Laboratory data

Experiments find that W (from kink-site atom binding energy, assuming 0.2 eV activation energy) has a cohesive energy of 9.08 eV per atom.
Experiments find that Lu (standard sublimation enthalpy) has a cohesive energy of 4.29 eV per atom.